composition, source, Néel temperature [K]
UAs2 (tetragonal), measured, 283